Reported measurements

In the laboratory, CeRu2Ge2 shows a Néel temperature of 8.55 K.
In the laboratory, BiFeO3 shows a Néel temperature of 648 K.
According to lab measurements, NiO has a Néel temperature of 515 K.
In the laboratory, Co0.8Mg0.2O shows a Néel temperature of 230 K.
According to lab measurements, CePd2Si2 (I4/mmm, ThCr2Si2 type) has a Néel temperature of 9 K.
According to lab measurements, Cr2O3 (corundum) has a Néel temperature of 307 K.
In the laboratory, Cr2Al shows a Néel temperature of 663 K.
In the laboratory, TbIr2Si2 (I4/mmm, ThCr2Si2 type) shows a Néel temperature of 80 K.
In the laboratory, Tb0.4Y0.6Ni2B2C shows a Néel temperature of 6 K.
In the laboratory, Fe2SiO4 (Fd-3m, γ, spinel) shows a Néel temperature of 16 K.
According to lab measurements, DySb has a Néel temperature of 9.5 K.
In the laboratory, TbAlGe (Cmcm, YAlGe type, upper of two antiferromagnetic transitions) shows a Néel temperature of 38 K.
According to lab measurements, VI2 (P-3m1, CdI2 type, 3D ordering temperature) has a Néel temperature of 15 K.
In the laboratory, Ca1.5Pb0.5MnO4 shows a Néel temperature of 111 K.
According to lab measurements, Fe0.5Mn0.5 has a Néel temperature of 490 K.
According to lab measurements, Er (P63/mmc, hcp) has a Néel temperature of 84 K.